Experimental results

Fe (W0 in W = W0 + alpha T, extrapolated to 0 K) was studied experimentally, and its work function equals 4.5 eV. As measured, ThO2 is found to have a work function of 2.6 eV. Ca24Al28O64 (I-43d, 2.3e+21 carriers per cm³, C12A7:e- electride, cubic) was studied experimentally, and its work function equals 2.4 eV. CoSi (polycrystal) was studied experimentally, and its work function equals 4.87 eV.